SnO2 (at about 800 C, 1073 K) | experimental | band gap 3.3 eV
CdTe (exciton position extrapolated to 300 K plus binding energy, reflectance, 300 K) | experimental | band gap 1.53 eV
Na3CuSnSe4 | experimental | band gap 2.07 eV
PbS (Fm-3m, NaCl type) | experimental | band gap 0.3 eV